Laboratory data

GdAg (Pm-3m, CsCl type, for Gd) by measurement -> effective paramagnetic moment 8.4 μB
Pr (α, for Pr, 78 to 480 K) by measurement -> effective paramagnetic moment 3.6 μB